URu2Si2 (body-centred tetragonal) was studied experimentally, and its superconducting temperature equals 1.4 K. SmBa2Cu3O7 (ceramic, oxygenated, quenched in air, oxygen content nominal) was studied experimentally, and its superconducting temperature equals 88 K.